## LiNH2
Experimental results
melting point: 653.15 K

## Nd2O3 (X-type cubic, recommended value)
Experimental results
melting point: 2593 K

## Zn43Mg37Ga20 (icosahedral quasicrystal)
Experimental results
melting point: 680 K

## S4N4
Experimental results
melting point: 458 K

## H2O2 (solid)
Experimental results
melting point: 273.5 K

## Pd3Sn
Experimental results
melting point: 1601 K

## Dy4Si3O12
Experimental results
melting point: 2195 K

## F2 (solid)
Experimental results
melting point: 53.6 K

## CuNa2(PO3)4 (congruent)
Experimental results
melting point: 983 K

## HgIn2Se4 (defect chalcopyrite)
Experimental results
melting point: 1100 K

## TlAg9Te5
Experimental results
melting point: 772 K

## TiO2
Experimental results
melting point: 2106 K

## B
Experimental results
melting point: 2320 K

## Cr7C3 (incongruent (peritectic))
Experimental results
melting point: 2053 K

## Zr0.88Y0.24O2.12 (Fm-3m, cubic, typically 12% yttria)
Experimental results
melting point: 3000 K

## AgBiS2 (α (schapbachite), cubic, congruent)
Experimental results
melting point: 1074 K

## SiCl4
Experimental results
melting point: 204.5 K

## RbBr
Experimental results
melting point: 955.15 K

## Co (β)
Experimental results
melting point: 1766 K

## Ta2Si (I4/mcm, C16)
Experimental results
melting point: 2713 K

## CaMgSiO4 (incongruent)
Experimental results
melting point: 1770 K

## Pa
Experimental results
melting point: 1870 K

## TiF3
Experimental results
melting point: 1475 K

## Ag (ITS-90 freezing point at 1 atm)
Experimental results
melting point: 1234.9 K